Values from experiment

SO3 (form melting at 62.2 C) by measurement -> heat of fusion 6.09 kcal/mol
AuSn by measurement -> heat of fusion 5.86 kcal/mol